Reported measurements

compound, source, core-level binding energy [eV]
"Tm (4s, for Tm)", measured, 472
"CdS (powder, hexagonal, 2p3/2, for S)", measured, 161.2
"ZnCu0.2Ni0.5Mn1.3O4 (Fd-3m, ceramic, spinel, 2p3/2, Cu2+ on B site, main peak, for Cu)", measured, 933.6
"SiO2 (amorphous, film, 3d, As-implanted oxide, annealed in O2 at 1100 C, for As)", measured, 45.2
"SrCO3 (film, 3d5/2, for Sr)", measured, 133.8
"Bi2O3 (α, 4f7/2, main Bi3+ component of fitted peak, for Bi)", measured, 158.4
"RbF (3s1/2, for Rb)", measured, 322.6
"Ni (film, 2p3/2, Ni-Ni bond, metallic Ni within TiB2 film, C 1s at 284.8 eV, for Ni, 298 K)", measured, 852.67
"Fe2O3 (2p3/2, Fe3+, for Fe)", measured, 710.3
"Er (4d5/2, for Er)", measured, 167.6
"Zr (2s, for Zr)", measured, 2532
"Bi3.15Nd0.85Ti3O12 (film, 2p3/2, for Ti)", measured, 457.56